## Ta2C (β, hexagonal)
Measured results
unit cell: c = 4.95 Å

## Zn4Na4(P4O12)3 (I-43d)
Measured results
unit cell: a = 14.58 Å

## CoGe (P213, powder, B20 (FeSi type))
Measured results
unit cell: a = 4.63 Å

## Al0.1Mn1.1Sb0.9 (hexagonal, quenched from 840-860 C)
Measured results
unit cell: a = 4.18 Å, c = 5.73 Å